Measured properties

Task: give the experimental result for SiO2 (at 589 nm, tridymite, pure synthetic, middle principal value).
Answer: refractive index 1.469

Task: give the experimental result for ZnS (film).
Answer: refractive index 2.33

Q: What refractive index has been measured for K2UF6 (at 589 nm, middle principal value)?
A: 1.484.

Task: give the experimental result for Na8Al6Si6O24Cl2 (at 589 nm, sodalite).
Answer: refractive index 1.485

Task: give the experimental result for Al2SiO4F2 (Pnma, at 589 nm, topaz, natural colorless Brazilian crystal, middle principal value).
Answer: refractive index 1.614

Q: What refractive index has been measured for GaSb (at 633 nm)?
A: 5.24.

Task: give the experimental result for Cu(ClO4)2(H2O)6 (at 589 nm, triclinic, single value given for biaxial crystal).
Answer: refractive index 1.505

Q: What refractive index has been measured for Te (at 28000 nm, trigonal, in the basal plane)?
A: 4.716.

Q: What refractive index has been measured for HgS (at 620 nm, in the basal plane, 298 K)?
A: 2.9028.

Q: What refractive index has been measured for NaNO2 (greatest principal value)?
A: 1.6365.

Q: What refractive index has been measured for S (at 589 nm, orthorhombic, least principal value)?
A: 1.957.

Task: give the experimental result for TiO2 (P42/mnm, powder, rutile, filler pigment, single average value).
Answer: refractive index 2.76